Reported measurements

Al2Be3Si6O18 (beryl) by measurement -> density 2.6 g/cm³
BaGe2As2 (P42mc) by measurement -> density 5.4 g/cm³
Fe3S4 (Fd-3m, greigite, directly measured, natural mineral) by measurement -> density 4 g/cm³
H2O (ice XVI (cubic)) by measurement -> density 0.81 g/cm³
ZnO (powder, typical pigment, from specific gravity) by measurement -> density 5.7 g/cm³
Pu (α, simple monoclinic) by measurement -> density 20 g/cm³
Sb2O3 (Fd-3m, senarmontite, specific gravity of mineral) by measurement -> density 5.6 g/cm³
Cu5FeS4 (low-bornite, tetragonal, natural specimen, 298 K) by measurement -> density 5.1 g/cm³
Al2O3 (ceramic, α, 99.9% pure, fine-grained) by measurement -> density 4 g/cm³
PtP2 (Pa-3) by measurement -> density 9 g/cm³
LiAlH4 (given as specific gravity) by measurement -> density 0.92 g/cm³
UBe13 (299 K) by measurement -> density 4.4 g/cm³